Values from experiment

Experiments find that ThSi2 (I41/amd, ThSi2 type) has a melting point of 1850 °C.

Experiments find that USi3 (incongruent (peritectic), approximate) has a melting point of 1500 °C.

Experiments find that CuInSnSe2 (incongruent) has a melting point of 610 °C.

Experiment gives Zn2SiO4 (willemite, congruent) a melting point of 1512 °C.

Experiments find that K3AlF6 has a melting point of 1025 °C.

Experiment gives LiAlO2 (P41212, γ, congruent, approximate) a melting point of 1700 °C.

Experiment gives BeNb8O21 a melting point of 1365 °C.

Experiment gives Cu0.854Zn0.146 a melting point of 1030 °C.

Experiments find that PrBr3 has a melting point of 691 °C.

Experiment gives Ce2(WO4)3 a melting point of 1079 °C.

Experiment gives NH4TaCl6 (I) a melting point of 304 °C.

Experiments find that NaF (Fm-3m, rock-salt) has a melting point of 997 °C.

Experiment gives Rb (Im-3m, bcc) a melting point of 39 °C.

Experiment gives PbWO4 (stolzite) a melting point of 1130 °C.

Experiments find that LiTmF4 has a melting point of 800 °C.

Experiment gives SnTe a melting point of 805 °C.